Experiments find that Rb has a shear modulus of 1 GPa.
Experiment gives B4C (ceramic, extrapolated to zero porosity, 298 K) a shear modulus of 207 GPa.
Experiments find that Si (Voigt-Reuss-Hill average, 298 K) has a shear modulus of 67 GPa.
Experiments find that U (polycrystal, alpha, gamma extruded, 298 K) has a shear modulus of 83 GPa.
Experiments find that Mo (isotropic-solid value) has a shear modulus of 123 GPa.
Experiments find that SiC (α, wurtzite) has a shear modulus of 179 GPa.
Experiments find that Sc17.125Zr17.125Nb17.125Ta17.125Rh15.75Pd15.75 (Pm-3m, CsCl type) has a shear modulus of 45 GPa.
Experiments find that Mg2Sn (Fm-3m, Voigt average from measured stiffnesses) has a shear modulus of 34 GPa.
Experiment gives ZnO (isotropic average from single-crystal elastic constants, 298 K) a shear modulus of 46 GPa.
Experiment gives CdS (greenockite, constant electric field, 298 K) a shear modulus of 17 GPa.
Experiment gives Ca a shear modulus of 7.5 GPa.
Experiments find that Ni has a shear modulus of 76 GPa.
Experiments find that Sn (polycrystal, β, random orientation) has a shear modulus of 17 GPa.
Experiments find that Cu (along [100]) has a shear modulus of 75 GPa.
Experiments find that CoO (298 K) has a shear modulus of 71 GPa.
Experiments find that MgAl2O4 (Fd-3m, ceramic, spinel, typical, dense ceramic) has a shear modulus of 100 GPa.
Experiment gives W (single-crystal wire, 0.9 mm diameter, nearly isotropic) a shear modulus of 151 GPa.
Experiment gives Al (Fm-3m, fcc) a shear modulus of 27 GPa.
Experiments find that Pt (293 K) has a shear modulus of 59 GPa.
Experiment gives Al2O3 (ceramic, density 3.90 g/cm3, 298 K) a shear modulus of 160 GPa.
Experiment gives Mg (polycrystal, cast block, average over directions) a shear modulus of 17 GPa.
Experiment gives Zn (P63/mmc, hcp) a shear modulus of 37 GPa.
Experiments find that LiCl (Fm-3m, polycrystal, NaCl structure, Voigt-Reuss-Hill average of single-crystal constants, 298 K) has a shear modulus of 19 GPa.
Experiment gives ThO2 (thorianite, 1473 K) a shear modulus of 69 GPa.